Measured properties

CdO (film, direct, sprayed film, 50 mL solution volume, Tauc plot) by measurement -> optical gap 2.0 eV
ZnO (film, deposited at room temperature, annealed at 500 C, spectroscopic ellipsometry) by measurement -> optical gap 3.2 eV